Measured properties

As measured, MnB2 is found to have a work function of 4.14 eV.

As measured, TiN is found to have a work function of 4.5 eV.

As measured, Cu ((110) face, fcc) is found to have a work function of 4.48 eV.

Nb was studied experimentally, and its work function equals 4.01 eV.